Values from experiment

- Ba2Ni2Fe12O22 (hexagonal): saturation magnetisation (experimental) 0.16 T
- Ni0.423Fe0.352Co0.225 (43Ni-34Fe-23Co by weight, magnetically annealed): saturation magnetisation (experimental) 1.5 T
- Ni0.6Zn0.4Mn0.2Fe1.8O4: saturation magnetisation (experimental) 0.384 T
- Fe (0.05% impurities): saturation magnetisation (experimental) 2.15 T
- Co2FeAl (Pm-3m, film, B2, 298 K): saturation magnetisation (experimental) 1.291 T
- (MnO)0.426(MgO)0.13(Fe2O3)0.444 (ceramic, sintered sphere, extrapolated to infinite field, 77 K): saturation magnetisation (experimental) 0.51 T
- Fe7Se8 (NiAs-type): saturation magnetisation (experimental) 0.088 T
- MnBi (P63/mmc, film, LTP, hexagonal, 40 nm c-axis textured film, traces of residual Bi, 298 K): saturation magnetisation (experimental) 0.666 T
- Ni (Fm-3m, fcc): saturation magnetisation (experimental) 0.628 T
- SrFe12O19 (P63/mmc, magnetoplumbite, 293 K): saturation magnetisation (experimental) 0.427 T
- Fe0.562Ni0.438: saturation magnetisation (experimental) 1.58 T
- Y2Fe14B (4.2 K): saturation magnetisation (experimental) 1.55 T